Experimental results

compound & method & unit cell \\
\hline
Ni0.9Ti0.1Fe2O4 (Fd-3m, polycrystal, spinel, 298 K) & experiment & a = 8.354 Å \\
Eu(NO3)3(H2O)5 & experiment & a = 10.638 Å, b = 9.568 Å, c = 6.704 Å \\
GaN (F-43m, zincblende, 300 K) & experiment & a = 4.503 Å \\
LaCuO3 (R-3c, trigonal) & experiment & a = 5.499 Å, c = 13.217 Å \\
LaNi3.55Co0.75Mn0.4Al0.3 & experiment & a = 5.067 Å, c = 4.043 Å \\
PbO (β (yellow, massicot)) & experiment & c = 4.743 Å \\
Fe2SiO4 (fayalite) & experiment & a = 4.8 Å \\
Co13Ga2Ge6 (P63/mmc, η) & experiment & a = 7.853 Å, c = 4.999 Å \\
CaPr(LiF4)2 (scheelite) & experiment & a = 5.196 Å, c = 10.88 Å \\
PbTiO3 (ceramic, tetragonal perovskite, sintered at 900 C, 298 K) & experiment & a = 3.902 Å \\
In0.205Ga0.795As (powder, layer removed from substrate, unstrained; composition derived from Vegard's law) & experiment & a = 5.736 Å \\
Fe20C9 (orthorhombic) & experiment & a = 9.06 Å, b = 15.69 Å, c = 7.93 Å \\